Measurements on Na1.87Mg1.18Si4.94O12 (garnet, 298 K) yield an elastic constant C44 of 114 GPa.

By experiment, one obtains for Co (hexagonal, 298 K) an elastic constant C44 of 71 GPa.

Measurements on NaCl (298 K) yield an elastic constant C44 of 12.71 GPa.

By experiment, one obtains for RbCl (Fm-3m, rock salt) an elastic constant C44 of 4.75 GPa.

Measurements on Zn (hexagonal, adiabatic, 298 K) yield an elastic constant C44 of 38 GPa.

Measurements on CdGeAs2 (I-42d, chalcopyrite, 290 K) yield an elastic constant C44 of 42.1 GPa.

Measurements on W (Im-3m, bcc, 300 K) yield an elastic constant C44 of 160.72 GPa.

Measurements on Ni3Al (Pm-3m, L1_2, extrapolated to 0 K, 0 K) yield an elastic constant C44 of 132 GPa.

Measurements on KF (Fm-3m, B1, adiabatic, 298 K) yield an elastic constant C44 of 12.81 GPa.

By experiment, one obtains for TlBr0.6I0.4 (298 K) an elastic constant C44 of 5.55 GPa.

Measurements on TlBr (100 K) yield an elastic constant C44 of 9.95 GPa.

Measurements on KCl (195 K) yield an elastic constant C44 of 6.42 GPa.

By experiment, one obtains for C (diamond, 298 K) an elastic constant C44 of 578 GPa.

Measurements on Al (77.2 K) yield an elastic constant C44 of 30.63 GPa.

By experiment, one obtains for MnO (manganosite, 298 K) an elastic constant C44 of 78 GPa.

Measurements on Ta (cubic, 298 K) yield an elastic constant C44 of 82.5 GPa.

Measurements on Mg3Al2Si3O12 (pyrope, garnet, 298 K) yield an elastic constant C44 of 90 GPa.

By experiment, one obtains for Al (200 K) an elastic constant C44 of 29.64 GPa.

By experiment, one obtains for NaBi(MoO4)2 (I41/a, scheelite type) an elastic constant C44 of 25.7 GPa.

By experiment, one obtains for MgO (300 K) an elastic constant C44 of 157.1 GPa.

Measurements on CsBr (300 K) yield an elastic constant C44 of 7.6 GPa.

By experiment, one obtains for Au (293 K) an elastic constant C44 of 42 GPa.

Measurements on Bi12GeO20 (constant electric field) yield an elastic constant C44 of 25.5 GPa.

By experiment, one obtains for H2O (ice, 268 K) an elastic constant C44 of 3.19 GPa.

By experiment, one obtains for Ag3AsS3 (proustite, 298 K) an elastic constant C44 of 9.97 GPa.

Measurements on TiC (298 K) yield an elastic constant C44 of 180.9 GPa.

By experiment, one obtains for Cd (P63/mmc, hcp, 293 K) an elastic constant C44 of 20.1 GPa.

By experiment, one obtains for PbMoO4 (tetragonal, 293 K) an elastic constant C44 of 26.4 GPa.

By experiment, one obtains for Bi12SiO20 (cubic (BSO)) an elastic constant C44 of 24.7 GPa.

By experiment, one obtains for RbH2PO4 an elastic constant C44 of 10.6 GPa.

Measurements on Rb (170 K) yield an elastic constant C44 of 1.71 GPa.

By experiment, one obtains for GaAs (F-43m, cubic ZnS structure) an elastic constant C44 of 59.2 GPa.